Values from experiment

compound, source, pressure derivative of the bulk modulus
PbBi2S4 (orthorhombic), experimental, 6.3
"MgO (magnesiowustite, isothermal)", experimental, 4.1
"CsCl (CsCl structure, from pressure derivatives of single-crystal elastic constants)", experimental, 5.764
"Fe3C (cementite, ferromagnetic state, equation of state fit, 300 K)", experimental, 5.1
"HgTe (2+2-coordinate, high-pressure phase)", experimental, 7.3
KF (298 K), experimental, 5
KCl (195 K), experimental, 5.347
"LiCl (Fm-3m, NaCl structure, adiabatic, dB_S/dP, 298 K)", experimental, 5.42
"Mg2SiO4 (forsterite (α), adiabatic, 298 K)", experimental, 4.2
"MnTe2 (Pa-3, pyrite)", experimental, 12